[measured] Al2O3 (trigonal (rhombohedral)): elastic constant C66 = 167.2 GPa
[measured] CaCO3 (R-3c, calcite, 293 K): elastic constant C66 = 46.7 GPa
[measured] SrSO4 (celestite, 298 K): elastic constant C66 = 26.6 GPa
[measured] CaSO4(H2O)2 (gypsum, 298 K): elastic constant C66 = 10.8 GPa
[measured] NaCl: elastic constant C66 = 12.8 GPa
[measured] LiNbO3: elastic constant C66 = 75 GPa
[measured] K2SO4 (orthorhombic, 293 K): elastic constant C66 = 14.24 GPa
[measured] KH2AsO4 (tetragonal, 293 K): elastic constant C66 = 7 GPa
[measured] Cs2SO4 (orthorhombic, 293 K): elastic constant C66 = 13.23 GPa
[measured] Al2SiO5 (andalusite): elastic constant C66 = 112.3 GPa
[measured] YNi2B2C (77 K): elastic constant C66 = 140 GPa
[measured] CaCO3 (R-3c, calcite): elastic constant C66 = 43.3 GPa
[measured] Hg2Cl2 (calomel, 293 K): elastic constant C66 = 12.3 GPa
[measured] BeAl2O4 (chrysoberyl, Cr-doped): elastic constant C66 = 142 GPa
[measured] Al5SiO9.5 (mullite, 298 K): elastic constant C66 = 79.2 GPa
[measured] CeIrIn5 (295 K): elastic constant C66 = 42 GPa